Experimental results

Ga (low-temperature limit, calorimetric, 0 K) | experimental | Debye temperature 325 K
K (fit at T near theta/2, calorimetric) | experimental | Debye temperature 100 K
ZrZn2 (polycrystal, sintered) | experimental | Debye temperature 371 K
Zn81Sc13Mg6 (icosahedral quasicrystal (Tsai-type), calorimetric) | experimental | Debye temperature 240 K
Cs (limit T to 0 K, calorimetric) | experimental | Debye temperature 40 K
Zn (fit to 10-300 K data, corrected from isotope to natural element) | experimental | Debye temperature 240 K
RbCl (measured at about half the Debye temperature) | experimental | Debye temperature 165 K
Na (low-temperature limit, from T^3 specific heat, calorimetric) | experimental | Debye temperature 158 K
Ag (mean value fitted over temperature range, calorimetric, 35 to 873 K) | experimental | Debye temperature 215 K
Yb (from low-temperature heat capacity, calorimetric) | experimental | Debye temperature 120 K
Ag (Fm-3m, fcc, low-temperature limit (T to 0 K), calorimetric) | experimental | Debye temperature 226 K
Ag (from measurements near half the Debye temperature) | experimental | Debye temperature 220 K